In the laboratory, KAu(CN)2 (R-3, for C-N) shows a bond length of 1.17 Å.

In the laboratory, (Na3P3O9)2Te(OH)6(H2O)6 (P63/m, for Te-O) shows a bond length of 1.923 Å.

In the laboratory, U2NiC3 (Pnma, for Ni-C) shows a bond length of 2.058 Å.

According to lab measurements, SF6 (intramolecular bond in molecular crystal, for S-F) has a bond length of 1.556 Å.

In the laboratory, Ca2P4O12(H2O)4 (mean over all PO4 tetrahedra, for P-O) shows a bond length of 1.543 Å.

According to lab measurements, (NH4)3Tc2Cl8(H2O)2 (metal-metal bond in Tc2Cl8 ion, for Tc-Tc) has a bond length of 2.13 Å.

In the laboratory, NdNiO3 (Pnma, GdFeO3 type, for Ni-O) shows a bond length of 1.943 Å.

In the laboratory, AlCl3(H2O)6 (hexagonal, mean, for Al-O) shows a bond length of 1.88 Å.